| compound | ferroelectric Curie temperature [°C], measured |
|---|---|
| BaSn0.05Ti0.95O3 (ceramic) | 77 |
| La1.85Ce0.15Ti2O7 (ceramic, perovskite-layered, textured 71%, spark plasma sintered) | 1440 |
| NaNO2 (to incommensurately modulated phase) | 164 |
| (K0.5Na0.5NbO3)0.995(CaTiO3)0.005 (ceramic, approximate) | 397 |
| Ba2NaNb5O15 (tungsten bronze) | 585 |
| Bi4Ti3O12 | 685 |
| Pb0.8Sn0.2Ti0.95Mn0.05O3 (ceramic, nominal starting composition, approximate value) | 470 |
| Sr0.5Ba0.5Nb2O6 (film) | 128 |
| Dy2(MoO4)3 | 145 |
| Bi0.51Pb0.49Ni0.255Ti0.745O3 (ceramic, approximate, at morphotropic phase boundary) | 400 |
| NaNO2 (first-order transition) | 161 |
| K0.475Na0.475Sr0.05Nb0.95Ti0.05O3 (ceramic) | 277 |
| PbMg0.2367Nb0.4733Ti0.29O3 (complete depolarisation) | 129 |
| Gd2(MoO4)3 (also ferroelastic, tetragonal -42m to orthorhombic mm2) | 160 |
| Pb(Fe0.5Ta0.5)O3 (from permittivity maximum) | -30 |
| K0.8Na0.2NbO3 (tetragonal-cubic transition, at 10 kHz, measured along pseudocubic [011]) | 454 |
| CaBi5Ti4FeO18 (layer-structure oxide, approximate; ferroelectricity marked uncertain) | 770 |
| Pb(Sc0.5Ta0.5)O3 | 26 |
| BaTiO3 | 117 |
| Pb0.79La0.21Ti0.9475O3 (film, epitaxial sputtered film, nominal composition) | 225 |
| Ba0.95Ca0.05Ti0.92Sn0.08O3 (ceramic, orthorhombic-tetragonal phase boundary) | 62 |
| Pb(Yb0.5Nb0.5)0.6Ti0.4O3 | 270 |
| PbFe0.5Nb0.5O3 | 95 |
| Ba0.99Ta0.01Ti0.995Zn0.005O3 (ceramic, perovskite, approximate, nominal composition) | 123 |